CoO (cubic, 298 K) by measurement -> density 6.45 g/cm³
TiB2 (ceramic, typical polycrystalline ceramic) by measurement -> density 4.48 g/cm³
SiO2 (P3221, α-quartz) by measurement -> density 2.648 g/cm³
Mg(H2O)2(B2P2O8(OH)2)(H2O) (monoclinic, calculated from X-ray cell) by measurement -> density 2.298 g/cm³
Fe3O4 (Fd-3m, magnetite, inverse spinel, calculated from measured cell, natural crystal) by measurement -> density 5.196 g/cm³
Ca2MgSi2O7 (P-421m, akermanite, directly measured) by measurement -> density 2.944 g/cm³
TmMn2O5 (Pbam) by measurement -> density 6.9 g/cm³
Fe0.104Co0.200Ni0.692Mn0.004 by measurement -> density 8.79 g/cm³
Ca2Mg5Si8O22(OH)2 (tremolite, monoclinic) by measurement -> density 2.98 g/cm³
NaAlSiO4 (high carnegieite (cubic), 1023 K) by measurement -> density 2.401 g/cm³
Cu2ZnSnSe4 (I-42m, stannite, 298 K) by measurement -> density 5.67 g/cm³
Cu2BaSnSe4 (orthorhombic, X-ray density) by measurement -> density 5.501 g/cm³
Ca2Al(OH)6I(H2O)2 (R-3, iodoaluminate AFm) by measurement -> density 2.421 g/cm³
ZrSiO4 (zircon) by measurement -> density 4.65 g/cm³
BeBr2 (298 K) by measurement -> density 3.465 g/cm³
SiO2 (Fd-3m, high cristobalite (cubic)) by measurement -> density 2.2 g/cm³
Cu (commercial purity, electrolytic (ETP), 298 K) by measurement -> density 8.94 g/cm³
ZnO (specific gravity of pigment) by measurement -> density 5.65 g/cm³
Na0.62WO3 (cubic, X-ray density, 508 K) by measurement -> density 7.241 g/cm³
La (α hcp) by measurement -> density 6.15 g/cm³
MnS2O6(H2O)6 by measurement -> density 1.757 g/cm³
Ti2S3 by measurement -> density 3.584 g/cm³
MnAl2O4 (cubic, theoretical density) by measurement -> density 4.12 g/cm³
Cd2P2Se6 (rhombohedral, calculated from X-ray cell) by measurement -> density 5.2 g/cm³